Measured properties

compound	Vickers hardness (experimental) [kgf/mm²]
Mo0.961Hf0.039 (300 K)	301
K2SO4 (literature value)	102
Al2O3 (film, thermally sprayed coating, 5.8% porosity, HV0.05)	1240
SiO2 (amorphous, vitreous silica, approximate)	750
U (polycrystal, fine-grained, rolled at 550 C, quenched from 722 C, 99.95% pure)	250
PuAl2 (Fd-3m, Cu2Mg type)	550
Pt0.949Ir0.051 (annealed)	100
Mg12Nd (second-phase crystals in Mg alloy, 573 K)	104
Al2O3 (ceramic)	1470
NbB (load 0.05 kgf)	2200
CaWO4 (scheelite)	348
CrN (film, HV 0.05 load, coating)	2065
Cu5Se4 (athabascaite, 15 g load)	78
CoCrFeNiAl2.3Cu0.7Si0.1B0.15 (film, bcc, laser-clad coating, 0.5 kgf load, equiaxed grains)	694
Al3Nb (I4/mmm, polycrystal, D0_22, grains in multiphase alloy, under 1 at.% Ni dissolved)	724
VC (50 kgf load)	2900
Ag (polycrystal, very pure, annealed in hydrogen at 650 C)	25
Nb (Im-3m, polycrystal, bcc, commercial sheet, fully annealed)	84
Mo0.978Ta0.022 (186 K)	299
Mo2C (hexagonal, microhardness)	1800
Mo2C	1500
Nb50Ni50 (amorphous, 298 K)	893
Pt0.908Ru0.092 (polycrystal, annealed, typical value, composition converted from wt%)	130
W (twice electron-beam remelted, 5 ppm O)	200